Experimental results

## BaZnO2 (P3121, hexagonal, distorted low-quartz type)
Measured results
unit cell: a = 5.886 Å